Measured properties

- CdS (P63mc, wurtzite): piezoelectric coefficient d15 (measured) -14 pC/N
- Pb0.75Ca0.25TiO3 (ceramic, poled, 298 K): piezoelectric coefficient d15 (measured) 28.9 pC/N
- LiNbO3 (R3c): piezoelectric coefficient d15 (measured) 68 pC/N
- LiNbO3 (from thickness vibration mode, 298 K): piezoelectric coefficient d15 (measured) 66.7 pC/N
- (Pb0.94Sr0.06)(Ti0.47Zr0.53)O3 (ceramic, poled): piezoelectric coefficient d15 (measured) 496 pC/N
- CdS (hexagonal, 298 K): piezoelectric coefficient d15 (measured) -13.98 pC/N
- Pb(Zr0.54Ti0.46)O3 (ceramic, perovskite, poled ceramic, 298 K): piezoelectric coefficient d15 (measured) 440 pC/N
- ZnS (hexagonal): piezoelectric coefficient d15 (measured) -2.8 pC/N
- Pb0.988(Ti0.48Zr0.52)0.976Nb0.024O3 (ceramic, poled ceramic): piezoelectric coefficient d15 (measured) 584 pC/N
- BaTiO3 (ceramic, commercial poled ceramic): piezoelectric coefficient d15 (measured) 270 pC/N
- CdS: piezoelectric coefficient d15 (measured) -14 pC/N
- ZnO: piezoelectric coefficient d15 (measured) -8.3 pC/N
- K0.47Na0.53NbO3 ([001]C-poled): piezoelectric coefficient d15 (measured) 60 pC/N
- LiGaO2 (orthorhombic 2mm): piezoelectric coefficient d15 (measured) -6.4 pC/N
- ZnS (α (6mm), 298 K): piezoelectric coefficient d15 (measured) -2.6 pC/N